Values from experiment

As measured, (NH4)1.25Al11O17.125 (β-alumina, x = 0.25, for H, 298 to 673 K) is found to have an activation energy of ionic conduction of 0.5 eV.

As measured, Li6PS5Cl (argyrodite, for Li) is found to have an activation energy of ionic conduction of 0.22 eV.